What is the band gap of AgMo₆S₈? It has none, as it is a metal. The conduction band of rubidium molybdenyl iodate lies 3.1 eV above its valence band.